{"formula": "C (cubic, 300 K)", "source": "lab-measured", "unit cell": "a = 3.567 Å"}
{"formula": "V2FeO4 (Fd-3m, spinel)", "source": "lab-measured", "unit cell": "a = 8.485 Å"}
{"formula": "Al4Si2N4O4 (β)", "source": "lab-measured", "unit cell": "a = 7.705 Å"}
{"formula": "Sr8La1.5Nd0.5(PO4)4(SiO4)2F2 (P63/m, powder, apatite)", "source": "lab-measured", "unit cell": "a = 9.73 Å, c = 7.278 Å"}